composition	ordered moment (experimental) [μB]
CeCu2Ge2 (incommensurate magnetic structure, for Ce)	0.74
KMnCl3 (Pnma, orthorhombic, for Mn, 1.4 K)	3.8
Mn4N (face-centre site, antiparallel to corner site, for Mn)	0.9
Mn3Zn0.93N (polycrystal, antiperovskite, M_NTE phase, for Mn, 90 K)	2.9